CaO (isothermal, 900 K) | experimental | bulk modulus 98 GPa
Fe | experimental | bulk modulus 162 GPa
C (Fd-3m, diamond) | experimental | bulk modulus 447 GPa
Pd (measurement temperature between 1 and 300 K) | experimental | bulk modulus 181 GPa
KCl (from single-crystal elastic constants, 220 K) | experimental | bulk modulus 18 GPa
IrSb3 (Im-3, powder, skutterudite, Birch fit below 10 GPa, B0' fixed at 6, 298 K) | experimental | bulk modulus 105 GPa
MgAl2O4 (adiabatic, isotropic average from single-crystal moduli, 500 K) | experimental | bulk modulus 204 GPa
MgO (Fm-3m, periclase, adiabatic, 298 K) | experimental | bulk modulus 160 GPa
PbO2 (P42/mnm, rutile type) | experimental | bulk modulus 175 GPa
Ge15Se85 (amorphous, 293 K) | experimental | bulk modulus 11 GPa
LiH (Fm-3m, NaCl) | experimental | bulk modulus 36 GPa
Mg2SiO4 (β-spinel (modified spinel), 300 K) | experimental | bulk modulus 174 GPa
Ti (293 K) | experimental | bulk modulus 108 GPa
CaO | experimental | bulk modulus 112 GPa
Ca5(PO4)3OH | experimental | bulk modulus 89 GPa
ZrSiO4 (I41/amd, zircon, linear P-V fit) | experimental | bulk modulus 227 GPa
GaAs (adiabatic, 78 K) | experimental | bulk modulus 77 GPa
Al67Ti25Ni8 (Pm-3m, L1_2) | experimental | bulk modulus 116 GPa
Mg0.9898In0.0102 (hexagonal, derived from measured stiffnesses, Voigt and Reuss averages equal, 298 K) | experimental | bulk modulus 36 GPa
Au (isothermal, 80 K) | experimental | bulk modulus 178 GPa
Nb2SnC | experimental | bulk modulus 180 GPa
CaCO3 (R-3c, calcite) | experimental | bulk modulus 76 GPa
CaMoO4 | experimental | bulk modulus 83 GPa
MgO (Fm-3m, periclase, isothermal, 800 K) | experimental | bulk modulus 147 GPa
Al72Pd19.5Mn8.5 (icosahedral quasicrystal) | experimental | bulk modulus 122 GPa
SiO2 (amorphous, fused quartz, approximate) | experimental | bulk modulus 36 GPa
Fe (Im-3m, bcc, 298 K) | experimental | bulk modulus 168 GPa
Ag (Fm-3m, polycrystal, fcc) | experimental | bulk modulus 103 GPa
Fe (ε (hcp), high-pressure phase, extrapolated to zero pressure) | experimental | bulk modulus 193 GPa
CaAl2Si2O8 (P-1, anorthite, pressure derivative fixed at 4, 298 K) | experimental | bulk modulus 83 GPa
AgGaS2 | experimental | bulk modulus 60 GPa
SiO2 (P42/mnm, stishovite, isothermal, Birch-Murnaghan curve with K' set to 0) | experimental | bulk modulus 301 GPa